BiPdTe
Band gap: 0 eV

palladium(II) selenide (PdSe)
Band gap: 0.2 eV